{"formula": "Cr2O3 (R-3c, corundum, along c)", "source": "experimental", "electronic permittivity": 6.1}
{"formula": "MgO (300 K)", "source": "experimental", "electronic permittivity": 2.944}
{"formula": "MgO (from n squared)", "source": "experimental", "electronic permittivity": 3}
{"formula": "GaAs (cubic)", "source": "experimental", "electronic permittivity": 10.89}
{"formula": "Si (square of refractive index)", "source": "experimental", "electronic permittivity": 11.8}
{"formula": "Pb0.94Sn0.06Te (4.7e+17 carriers per cm³, p-type, 300 K)", "source": "experimental", "electronic permittivity": 34.5}
{"formula": "AlAs (cubic)", "source": "experimental", "electronic permittivity": 8.5}
{"formula": "RbCl (square of refractive index)", "source": "experimental", "electronic permittivity": 2.19}
{"formula": "GaP (cubic)", "source": "experimental", "electronic permittivity": 8.8}
{"formula": "Xe (solid)", "source": "experimental", "electronic permittivity": 2.2}
{"formula": "BaTiO3 (approximate, square of visible refractive index 2.4)", "source": "experimental", "electronic permittivity": 5.76}
{"formula": "Si3N4 (amorphous)", "source": "experimental", "electronic permittivity": 4.2}
{"formula": "SiO2 (from n squared)", "source": "experimental", "electronic permittivity": 2.3}
{"formula": "CuBr (γ, 298 K)", "source": "experimental", "electronic permittivity": 4.06}
{"formula": "BaS (Fm-3m, rock-salt)", "source": "experimental", "electronic permittivity": 4.5}
{"formula": "GaSb (cubic)", "source": "experimental", "electronic permittivity": 14.4}